Measured properties

Q: What unit cell has been measured for Cu2Mo6S6O2?
A: a = 9.69 Å, c = 10.19 Å.

Q: What unit cell has been measured for K2LiCoF6 (Fm-3m, cubic elpasolite)?
A: a = 7.995 Å.

Q: What unit cell has been measured for BiSeCl (orthorhombic)?
A: a = 8.079 Å, b = 9.305 Å, c = 4.218 Å.

Q: What unit cell has been measured for ZrS2 (P-3m1, CdI2 type)?
A: a = 3.69 Å.

Q: What unit cell has been measured for Ag3Ga (P63/mmc, A3)?
A: a = 2.887 Å, c = 4.675 Å.

Task: give the experimental result for Al2.1Cu0.9Gd (R-3m, Ni3Pu type).
Answer: unit cell a = 5.515 Å, c = 25.519 Å

Q: What unit cell has been measured for Gd2Fe17 (hexagonal)?
A: a = 8.498 Å, c = 8.329 Å.

Task: give the experimental result for LaFeO3 (powder, orthorhombic perovskite, mechanochemical, calcined at 900 °C, La and Fe site occupancy 0.9).
Answer: unit cell a = 5.555 Å, b = 5.561 Å, c = 7.867 Å

Task: give the experimental result for Ti3Sn0.5Al0.5C2 (P63/mmc, polycrystal, 312 MAX phase).
Answer: unit cell a = 3.105 Å, c = 18.579 Å

Task: give the experimental result for Cs4U(NCS)8(H2O)2.
Answer: unit cell a = 13.15 Å, b = 13.2 Å, c = 15.75 Å

Task: give the experimental result for GaN (film, wurtzite, strained 1.6 um epitaxial film on silicon).
Answer: unit cell a = 3.192 Å, c = 5.183 Å

Task: give the experimental result for Cs2AlCo2P3O12 (cubic).
Answer: unit cell a = 13.82 Å

Q: What unit cell has been measured for Co9S8 (Fm-3m)?
A: a = 9.927 Å.

Task: give the experimental result for Ba7.98Ga15.81Cu0.06Sn30.18 (I-43m, type-VIII clathrate, 300 K).
Answer: unit cell a = 11.598 Å

Q: What unit cell has been measured for CaSrFe1.5Mn0.5O5 (brownmillerite)?
A: a = 5.563 Å, b = 15.463 Å, c = 5.417 Å.

Task: give the experimental result for BeAl2O4 (alexandrite, Cr3+-doped laser crystal).
Answer: unit cell a = 9.404 Å, b = 5.476 Å, c = 4.425 Å

Q: What unit cell has been measured for CdMg3 (hP8)?
A: a = 6.31 Å.

Task: give the experimental result for Y3Al5O12 (cubic, 300 K).
Answer: unit cell a = 12.01 Å

Task: give the experimental result for ZnSnP2 (F-43m, sphalerite, 298 K).
Answer: unit cell a = 5.65 Å

Task: give the experimental result for Cd2Sb2O7 (cubic, romeite type).
Answer: unit cell a = 10.18 Å

Q: What unit cell has been measured for (NH4)2SiF6 (Fm-3m, cryptohalite)?
A: a = 8.354 Å.

Q: What unit cell has been measured for ZnMn2O4 (tetragonally distorted spinel)?
A: a = 8.087 Å.

Task: give the experimental result for MoS2.
Answer: unit cell a = 3.15 Å

Q: What unit cell has been measured for Cs3Bi(NO2)6 (Fm-3, K3Co(NO2)6 type)?
A: a = 11.19 Å.

Q: What unit cell has been measured for EuS?
A: a = 5.968 Å.

Q: What unit cell has been measured for BaNa0.5Re0.5O3 (perovskite, pseudocubic subcell, cube root of volume per formula unit)?
A: a = 4.148 Å.

Q: What unit cell has been measured for MnSiO3 (pyroxmangite, P-1 cell, synthetic)?
A: a = 6.727 Å, b = 7.603 Å, c = 17.455 Å.

Task: give the experimental result for Co3S4 (Fd-3m, linnaeite, spinel type, 298 K).
Answer: unit cell a = 9.401 Å

Task: give the experimental result for Cu2S (P63/mmc, high-temperature hexagonal, 425 K).
Answer: unit cell a = 3.961 Å, c = 6.722 Å

Task: give the experimental result for WC (hexagonal).
Answer: unit cell c = 2.835 Å

Q: What unit cell has been measured for GdCo5 (P6/mmm, D2d)?
A: a = 4.96 Å, c = 3.989 Å.

Q: What unit cell has been measured for Dy2Sn2O7 (Fd-3m, pyrochlore)?
A: a = 10.389 Å.